Task: give the experimental result for BaMoO4 (298 K).
Answer: formation enthalpy -370 kcal/mol

Q: What formation enthalpy has been measured for MnP3 (298 K)?
A: -41.6 kcal/mol.

Task: give the experimental result for Li2CO3 (298 K).
Answer: formation enthalpy -293.1 kcal/mol

Q: What formation enthalpy has been measured for FeSiO3 (orthoferrosilite)?
A: -285 kcal/mol.